Values from experiment

## Ag0.502Mg0.498 (Pm-3m, B2, for Ag, 773 to 973 K)
Lab-measured results
diffusion prefactor D0: 0.28 cm²/s

## GaAs (for Se)
Lab-measured results
diffusion prefactor D0: 2800 cm²/s

## Fe (γ, for N, 1223 to 1623 K)
Lab-measured results
diffusion prefactor D0: 0.91 cm²/s

## Cu0.9892Ni0.0108 (polycrystal, for Ni, 1053 to 1310 K)
Lab-measured results
diffusion prefactor D0: 0.95 cm²/s

## In0.2Pb0.8 (polycrystal, for Ag, 403 to 523 K)
Lab-measured results
diffusion prefactor D0: 0.013 cm²/s

## W (bcc, self-diffusion, for W)
Lab-measured results
diffusion prefactor D0: 1.9 cm²/s

## Cu (for Sb)
Lab-measured results
diffusion prefactor D0: 0.34 cm²/s

## Si (amorphous, film, hydrogenated amorphous silicon (a-Si:H), undoped, for H, 573 to 723 K)
Lab-measured results
diffusion prefactor D0: 0.012 cm²/s

## CaF2 (for Ar, 1073 to 1573 K)
Lab-measured results
diffusion prefactor D0: 25000 cm²/s

## Mg2SiO4 (MgO buffered, for Si, along [010], 1523 to 1793 K)
Lab-measured results
diffusion prefactor D0: 0.0022 cm²/s

## Au (for Ni, 975 to 1261 K)
Lab-measured results
diffusion prefactor D0: 0.034 cm²/s

## W (Im-3m, bcc, low-temperature term of two-exponential fit, for W)
Lab-measured results
diffusion prefactor D0: 0.04 cm²/s

## SiO2 (amorphous, film, wet oxide, implanted B, for B, 1323 to 1473 K)
Lab-measured results
diffusion prefactor D0: 2180 cm²/s

## Al0.5Zn0.5 (polycrystal, for Zn, 558 to 611 K)
Lab-measured results
diffusion prefactor D0: 0.23 cm²/s

## Ta (for C, 463 to 623 K)
Lab-measured results
diffusion prefactor D0: 0.0061 cm²/s

## InSb (for Cu)
Lab-measured results
diffusion prefactor D0: 0.0009 cm²/s

## KCl (for Kr, 520 to 770 K)
Lab-measured results
diffusion prefactor D0: 1000000 cm²/s

## InAs (F-43m, zincblende, for Te)
Lab-measured results
diffusion prefactor D0: 3.43e-05 cm²/s

## Ar (solid, for Ar, 79 K)
Lab-measured results
diffusion prefactor D0: 45 cm²/s

## Na0.78WO3 (for Na, 937 to 1105 K)
Lab-measured results
diffusion prefactor D0: 0.87 cm²/s

## Ti (β, second term (A2) of two-exponential fit, for U, 1173 to 1773 K)
Lab-measured results
diffusion prefactor D0: 1.6e-05 cm²/s

## Fe (Im-3m, α, δ, for P, 1123 to 1731 K)
Lab-measured results
diffusion prefactor D0: 2.9 cm²/s

## GaSb (for Sn, 773 to 923 K)
Lab-measured results
diffusion prefactor D0: 1.3e-05 cm²/s

## Cu (for H)
Lab-measured results
diffusion prefactor D0: 0.002 cm²/s